Measured properties

CdS (for Zn, 993 to 1273 K) by measurement -> activation energy of diffusion 83 kJ/mol
Ag (for Pt, 1094 to 1232 K) by measurement -> activation energy of diffusion 236 kJ/mol
K (Im-3m, bcc, for K) by measurement -> activation energy of diffusion 40 kJ/mol
Zr (β, for O, 1323 to 1473 K) by measurement -> activation energy of diffusion 172 kJ/mol
Al (for Zr) by measurement -> activation energy of diffusion 242 kJ/mol
Fe0.9Si0.1 (polycrystal, α, ferromagnetic range, for Fe, 875 to 957 K) by measurement -> activation energy of diffusion 219 kJ/mol
Fe (Fm-3m, γ, for Ni) by measurement -> activation energy of diffusion 283 kJ/mol
ThO2 (for Th, 2119 to 2318 K) by measurement -> activation energy of diffusion 625 kJ/mol